Experimental results

When Ge (cubic) is measured, the elastic constant C44 is 66.7 GPa.

Researchers measured Ge (high purity, 500 K) and found that its elastic constant C44 is 64.9 GPa.

When SrCu2(BO3)2 (1.5 K) is measured, the elastic constant C44 is 9.6 GPa.

Researchers measured Tb and found that its elastic constant C44 is 21.8 GPa.

Researchers measured BeO (hexagonal) and found that its elastic constant C44 is 147.7 GPa.

Researchers measured Pb (fcc, adiabatic, 293 K) and found that its elastic constant C44 is 14.4 GPa.

When RbCl (Fm-3m, rock salt) is measured, the elastic constant C44 is 4.7 GPa.

When EuF2 (Fm-3m, fluorite, 77 K) is measured, the elastic constant C44 is 31.7 GPa.

Researchers measured CaF2 (195 K) and found that its elastic constant C44 is 34.9 GPa.

Researchers measured Th (298 K) and found that its elastic constant C44 is 45.5 GPa.

When Fe2SiO4 (fayalite, 360 K) is measured, the elastic constant C44 is 31.76 GPa.

Researchers measured Pu0.98Ga0.02 (Fm-3m, δ (fcc), 0.6 wt% Ga, from phonon dispersion slopes near zone centre) and found that its elastic constant C44 is 30.53 GPa.

Researchers measured W (80 K) and found that its elastic constant C44 is 163.12 GPa.

Researchers measured Lu (P63/mmc, hcp, 147.4 K) and found that its elastic constant C44 is 27.74 GPa.

Researchers measured CdSe (P63mc, B4 (α-ZnS type), 298 K) and found that its elastic constant C44 is 13.15 GPa.

Researchers measured SiO2 (quartz) and found that its elastic constant C44 is 57.8 GPa.

When CoSO4(H2O)7 (monoclinic, unique axis along z) is measured, the elastic constant C44 is 6 GPa.

When BP (F-43m, zincblende, 298 K) is measured, the elastic constant C44 is 160 GPa.

When Mg (adiabatic, 298 K) is measured, the elastic constant C44 is 16.6 GPa.

When Sn (Fd-3m, gray tin, 300 K) is measured, the elastic constant C44 is 36.2 GPa.

When Nb (Im-3m, bcc, adiabatic, 300 K) is measured, the elastic constant C44 is 29 GPa.

When KAl0.6Cr0.4(SO4)2(H2O)12 (298 K) is measured, the elastic constant C44 is 7.8 GPa.

When SiO2 (α-quartz, 373 K) is measured, the elastic constant C44 is 55 GPa.

Researchers measured W (Im-3m, bcc, 298 K) and found that its elastic constant C44 is 156 GPa.

Researchers measured SnTe (Fm-3m, rock salt, 293 K) and found that its elastic constant C44 is 9.7 GPa.

Researchers measured HfV2 (Laves C15, 200 K) and found that its elastic constant C44 is 17 GPa.

When Ta (bcc, 298 K) is measured, the elastic constant C44 is 82.5 GPa.

When PbTe (303.2 K) is measured, the elastic constant C44 is 13.43 GPa.

When Fe3Al (Fm-3m, DO3) is measured, the elastic constant C44 is 124.8 GPa.

Researchers measured NaCl (cubic, adiabatic, 298 K) and found that its elastic constant C44 is 12.7 GPa.

When CdSe (hexagonal, 298 K) is measured, the elastic constant C44 is 13.4 GPa.

When Fe (adiabatic, 298 K) is measured, the elastic constant C44 is 116.5 GPa.